Experimental results

| compound | quadrupole splitting [mm/s], lab-measured |
|---|---|
| Eu0.6Gd0.4FeO3 (for Eu, 298 K) | 5.92 |
| CsSn2Cl2Br3 (for Sn, 80 K) | 0.93 |
| Nd5Fe2B6 (Fe 6c site, for Fe, 5 K) | 0.72 |
| YBa2Cu3O7 (dilute Fe dopant, site A (Cu1 chain, square planar), oxygen content 7-δ, for Fe) | 1.9 |
| K2Ru(CN)5(NO)(H2O)2 (half e2qQ of the excited state, for Ru, 4.2 K) | 0.39 |
| Mn1.98Fe0.02Sb (from magnetically split spectrum, depends on spin direction, for Fe, 300 K) | 0.12 |
| FeS2 (pyrite, for Fe, 300 K) | 0.614 |
| ZnFe2O4 (component of multiphase laser-deposited sample, for Fe, 298 K) | 0.36 |
| EuBa2Fe0.03Cu2.97O7 (powder, doublet B, gamma ray parallel to aligned c axis, for Fe, 77 K) | 0.62 |
| FeS2 (pyrite, natural mineral in waste coal, 1-3 mm fraction, for Fe) | 0.61 |
| Fe3(PO4)2(H2O)8 (vivianite, Fe3+ at M2; natural, partly oxidised, for Fe, 298 K) | 0.64 |
| (XeF)(BiF6) (for Xe) | 41.4 |
| Nd1.1Fe4B4 (minority phase in multiphase Nd8Fe78B14 sample, for Fe, 298 K) | 0.58 |
| Fe2O3 (hematite, magnetic sextet, printed negative; natural hematite in thermally altered shale, for Fe, 298 K) | 0.22 |
| CaLaBa(Cu0.93Fe0.07)3O7 (P4/mmm, polycrystal, tetragonal, species B', Cu(2) square pyramidal plane site, aged 12 years, for Fe, 298 K) | 0.5 |
| Na3AuO3 (for Au, 4.2 K) | 3.02 |
| CaTi0.70Fe0.30O2.85 (octahedral site, for Fe, 295 K) | 0.63 |
| FeS2 (powder, pyrite, in ore sample, for Fe, 300 K) | 0.52 |
| Ho13.5Fe44.5B42 (for Fe, 4.2 K) | 0.54 |
| FeCl3(H2O)6 (for Fe, 78 K) | 0.91 |
| Fe2GeO4 (Fd-3m, spinel, Fe2+ on octahedral sites, for Fe) | 3 |
| GeFe2O4 (normal spinel, Fe2+ on octahedral B site, for Fe, 298 K) | 2.9 |
| Fe2O3 (R-3c, polycrystal, hematite, for Fe, 4.2 K) | 0.4 |
| Gd2Fe14B (8j1 site, for Fe, 298 K) | 0.23 |